[measured] MnSiO3 (298 K): formation enthalpy = -1320.5 kJ/mol
[measured] CrI2 (monoclinic, 298 K): formation enthalpy = -158.2 kJ/mol
[measured] CoS (α, precipitated sulfide, 298 K): formation enthalpy = -80.75 kJ/mol
[measured] Fe2N (298 K): formation enthalpy = -4.1 kJ/mol
[measured] LaNi4Al (P6/mmm, CaCu5 type, 298 K): formation enthalpy = -246.8 kJ/mol
[measured] FeBr3: formation enthalpy = -268 kJ/mol
[measured] Yb(NO3)3(H2O)4 (tetrahydrate): formation enthalpy = -2421.9 kJ/mol
[measured] Ba3N2 (298.15 K): formation enthalpy = -363.2 kJ/mol
[measured] InBr3 (298 K): formation enthalpy = -406.3 kJ/mol
[measured] SbF3 (orthorhombic): formation enthalpy = -907 kJ/mol
[measured] Na2S (Fm-3m, CaF2 type, 298 K): formation enthalpy = -387 kJ/mol
[measured] WS2 (hexagonal, 298 K): formation enthalpy = -259.4 kJ/mol
[measured] CdSe (α, from vapour pressure at 813-1013 K, 298.15 K): formation enthalpy = -141.9 kJ/mol
[measured] MgSiO3 (ilmenite, 298.15 K): formation enthalpy = -1486.6 kJ/mol
[measured] Al0.23Ni0.77 (α′, 298 K): formation enthalpy = -34.5 kJ/mol
[measured] CaSO4 (Hess cycle from reaction enthalpies): formation enthalpy = -1433.6 kJ/mol